As measured, Al5SiO9.5 (mullite, 298 K) is found to have an elastic constant C11 of 281.9 GPa.
HfC (Fm-3m, B1 NaCl, 298 K) was studied experimentally, and its elastic constant C11 equals 500 GPa.
Xe (solid, 160.5 K) was studied experimentally, and its elastic constant C11 equals 2.93 GPa.
Rb (140 K) was studied experimentally, and its elastic constant C11 equals 3.06 GPa.
As measured, AgCl (80 K) is found to have an elastic constant C11 of 72.8 GPa.
As measured, Cu (Fm-3m, fcc, adiabatic, 298 K) is found to have an elastic constant C11 of 166.1 GPa.
KCl (Fm-3m, rock-salt, 293 K) was studied experimentally, and its elastic constant C11 equals 39.8 GPa.
CaMoO4 (tetragonal 4/m) was studied experimentally, and its elastic constant C11 equals 145 GPa.
As measured, LiTaO3 (R3c, trigonal) is found to have an elastic constant C11 of 233 GPa.
As measured, ZnO (P63mc, wurtzite) is found to have an elastic constant C11 of 194 GPa.
As measured, MgO (Fm-3m, periclase) is found to have an elastic constant C11 of 298.96 GPa.
NaBrO3 (298 K) was studied experimentally, and its elastic constant C11 equals 57.32 GPa.